Experiment gives Pt an elastic constant C44 of 76 GPa. Experiments find that BN (P63/mmc, hexagonal) has an elastic constant C44 of 6.2 GPa. Experiment gives GaAs (constant electric field) an elastic constant C44 of 59 GPa. Experiments find that KH2AsO4 (tetragonal) has an elastic constant C44 of 11 GPa. Experiment gives KCl (Fm-3m, NaCl type, 298 K) an elastic constant C44 of 6.3 GPa. Experiment gives ThO2 (Fm-3m, fluorite, 298 K) an elastic constant C44 of 79 GPa. Experiment gives W (298 K) an elastic constant C44 of 161 GPa. Experiment gives MgO (adiabatic, 77.35 K) an elastic constant C44 of 158 GPa. Experiment gives Ag (cubic, adiabatic, 298 K) an elastic constant C44 of 46 GPa. Experiments find that Si (adiabatic, 298 K) has an elastic constant C44 of 80 GPa. Experiment gives Si3N4 (ceramic, β, single-crystal constants from X-ray elastic constants via Kröner model, gas-pressure sintered) an elastic constant C44 of 117 GPa. Experiment gives RbBr (220 K) an elastic constant C44 of 3.9 GPa. Experiment gives Gd (P63/mmc, hcp, 298 K) an elastic constant C44 of 21 GPa. Experiment gives VN (film, cubic, epitaxial single-crystal film on MgO(001)) an elastic constant C44 of 133 GPa. Experiment gives Ge (adiabatic, 298 K) an elastic constant C44 of 67 GPa. Experiments find that ZnO (P63mc, wurtzite) has an elastic constant C44 of 44 GPa. Experiment gives NaI (cubic, 298 K) an elastic constant C44 of 7.4 GPa. Experiment gives AgBr an elastic constant C44 of 7.2 GPa. Experiment gives Ni an elastic constant C44 of 132 GPa. Experiments find that ZrC (Fm-3m, NaCl type) has an elastic constant C44 of 146 GPa. Experiments find that Mg (adiabatic, 298 K) has an elastic constant C44 of 17 GPa. Experiments find that (ZrO2)0.8448(Y2O3)0.1552 (cubic, 473 K) has an elastic constant C44 of 64 GPa. Experiments find that Sn (white, 288 K) has an elastic constant C44 of 22 GPa. Experiments find that C (diamond, 298 K) has an elastic constant C44 of 577 GPa. Experiment gives SiO2 (β-quartz) an elastic constant C44 of 36 GPa. Experiments find that Zn (hexagonal, 77 K) has an elastic constant C44 of 45 GPa. Experiment gives V2O3 (high-temperature metallic phase, 298 K) an elastic constant C44 of 86 GPa. Experiments find that GaAs (F-43m, zinc blende) has an elastic constant C44 of 60 GPa. Experiments find that SiO2 (quartz) has an elastic constant C44 of 58 GPa. Experiment gives TiO2 an elastic constant C44 of 123 GPa. Experiments find that Ti0.9064Cr0.0936 (bcc, brine quenched) has an elastic constant C44 of 43 GPa. Experiment gives KH2AsO4 (I-42d, tetragonal, 293 K) an elastic constant C44 of 11 GPa.